Experiment gives As2O3 (claudetite, monoclinic) a monoclinic angle β of 94.27 °. Experiment gives La0.8Ba0.2Mn0.8Fe0.1Ti0.1O3 (polycrystal, monoclinic perovskite) a monoclinic angle β of 90.345 °. Experiment gives AgTaO3 (monoclinic perovskite) a monoclinic angle β of 90.35 °. Experiments find that SbCl4N3 has a monoclinic angle β of 93.8 °. Experiment gives Na8Eu2(Si2S6)2 (monoclinic) a monoclinic angle β of 107.27 °. Experiments find that RhSb2 (arsenopyrite, 298 K) has a monoclinic angle β of 116.63 °. Experiment gives CsLu(SO4)2(H2O)4 (monoclinic) a monoclinic angle β of 94.23 °. Experiment gives V2O5 (powder, high-pressure polymorph, recovered to ambient pressure) a monoclinic angle β of 89.854 °. Experiment gives Nb7P4 (Nb7P4 type, mC44) a monoclinic angle β of 104.74 °. Experiment gives Tl(UO2)(HSeO3)(SeO3) (P21/n setting) a monoclinic angle β of 97.269 °. Experiments find that Sm(OH)MoO4 (monoclinic, hydrothermally grown) has a monoclinic angle β of 113 °. Experiment gives Na2MoF6 (Na2SnF6 type) a monoclinic angle β of 117.9 °.